Reported measurements

By experiment, one obtains for W (enthalpy of atomisation at 298 K, not 0 K, 298 K) a cohesive energy of 851 kJ/mol.

Measurements on W (standard atomisation enthalpy at 298 K, 298 K) yield a cohesive energy of 850 kJ/mol.

By experiment, one obtains for C (P63/mmc, graphite, 0 K) a cohesive energy of 711 kJ/mol.

By experiment, one obtains for S (standard enthalpy of atomization at 298 K, 298 K) a cohesive energy of 278.81 kJ/mol.

Measurements on Ga (enthalpy of atomisation of the solid metal) yield a cohesive energy of 272 kJ/mol.

By experiment, one obtains for W (heat of sublimation) a cohesive energy of 853 kJ/mol.

By experiment, one obtains for Pu (sublimation enthalpy to atoms at 298 K, 298 K) a cohesive energy of 364 kJ/mol.

By experiment, one obtains for Sc (hcp, standard enthalpy of atomisation, 298 K) a cohesive energy of 378 kJ/mol.